cuprous azide
Band gap: 4.17 eV

CuZn
Band gap: 0 eV

Cu₃Al₂
Band gap: 0 eV

SnCu₅
Band gap: 0 eV